Measured properties

AlAs (F-43m, zincblende, conduction band minimum at X, 300 K) | experimental | band gap 2.15 eV
HfS2 (indirect, E perpendicular to c, optical transmission, 298 K) | experimental | band gap 1.96 eV
Ga0.28In0.72As (film, lattice-mismatched layer on InP) | experimental | band gap 0.55 eV
ZnS (lightly doped, 300 K) | experimental | band gap 3.6 eV
CsZnYSe3 ((001) face, orthorhombic) | experimental | band gap 2.29 eV
Si (intrinsic, 300 K) | experimental | band gap 1.14 eV
CsPbBi3Se6 (β, hexagonal) | experimental | band gap 0.71 eV
SiC (β, approximate, 298 K) | experimental | band gap 2.4 eV
ZnTe (direct, 0 K) | experimental | band gap 2.38 eV
AlSb (zincblende, indirect, 0 K) | experimental | band gap 1.68 eV
CdSe (hexagonal, 293 K) | experimental | band gap 1.75 eV
GaAs (40 K) | experimental | band gap 1.51 eV